For OsNb₃, the band gap is zero. Osmium(IV) sulfide (OsS₂) has a wider band gap (2.0 eV) than CeOs₄P₁₂ (0.3 eV). The band gap of Sb₂Os is around 0.2 eV. The band gap of SrOs₄Sb₁₂ is 0 eV, as it is metallic. For OsMo, the band gap is zero.